compound, source, unit cell
Cd10(AsO4)6Cl2 (apatite), experimental, c = 6.51 Å
Pb2Bi2S5 (cosalite), experimental, "a = 19.1 Å, b = 23.89 Å, c = 4.06 Å"
"Tl3InF6 (β, cubic)", experimental, a = 9.19 Å
K3Fe(CN)6 (monoclinic), experimental, "a = 13.47 Å, b = 10.42 Å, c = 8.4 Å"
"KTaO3 (Pm-3m, perovskite)", experimental, a = 3.99 Å
Ba2Mo15Se19 (rhombohedral In2Mo15Se19 type), experimental, "a = 9.88 Å, c = 57.6 Å"
Ge40Te5.3I8 (type-I clathrate), experimental, a = 10.81 Å
"SmBO3 (vaterite type, orthorhombic cell, possibly hexagonal)", experimental, "a = 3.86 Å, b = 6.68 Å, c = 8.96 Å"
Li9Ge4, experimental, "a = 4.49 Å, b = 7.87 Å, c = 24.44 Å"
"TcF6 (orthorhombic, below transition at -5.3 C)", experimental, "a = 9.55 Å, b = 8.74 Å, c = 5.02 Å"
"DyCrS3 (orthorhombic, Pcab setting)", experimental, "a = 5.71 Å, b = 10.71 Å, c = 21.28 Å"
"CeRh2Ge2 (I4/mmm, CeAl2Ga2 type)", experimental, "a = 4.16 Å, c = 10.44 Å"
Ti0.7V0.3C0.4H0.84 (fcc), experimental, a = 4.29 Å
"Cr3P (I-4, Fe3P type)", experimental, "a = 9.14 Å, c = 4.57 Å"
"Na2Ba6Si46 (Pm-3n, powder, type I clathrate)", experimental, a = 10.26 Å
"CaMn(SiO3)2 (johannsenite, diopside type, monoclinic)", experimental, c = 5.27 Å
Ca3(BO3)2 (R-3c), experimental, "a = 8.64 Å, c = 11.85 Å"
"BiPO4 (P3121, ximengite)", experimental, "a = 6.99 Å, c = 6.47 Å"
Fe11Si5 (cubic), experimental, a = 5.62 Å
"La (Fm-3m, β (fcc), 99.6% pure)", experimental, a = 5.31 Å
"KH2PO4 (orthorhombic, ferroelectric phase, below about 120 K)", experimental, "a = 10.53 Å, b = 10.44 Å, c = 6.9 Å"
FeO(OH) (lepidocrocite), experimental, "a = 3.08 Å, b = 12.5 Å, c = 3.87 Å"
SnI4(S8)2 (orthorhombic), experimental, b = 21.8 Å
Ti2B5 (W2B5 type), experimental, "a = 2.98 Å, c = 13.98 Å"
Co2NbAl (298 K), experimental, a = 5.93 Å
"Nb0.487Rh0.513 (P4/mmm, α2, L1_0 (AuCu type))", experimental, "a = 4.02 Å, c = 3.81 Å"
"Li3PO4 (lithiophosphate, synthetic)", experimental, b = 5.23 Å
MnCr2O4 (spinel), experimental, a = 8.44 Å
"SiC (P63mc, 8H)", experimental, "a = 3.08 Å, c = 20.15 Å"
"CaMn3Fe2(PO4)4(OH)2(H2O)8 (jahnsite-(CaMnMn), P2/a setting)", experimental, "a = 14.89 Å, b = 7.15 Å, c = 9.97 Å"
"LaTiO3 (orthorhombic, Pbnm setting)", experimental, "a = 5.63 Å, b = 5.62 Å, c = 7.91 Å"
Sr(H2O)6I2 (P321), experimental, c = 4.29 Å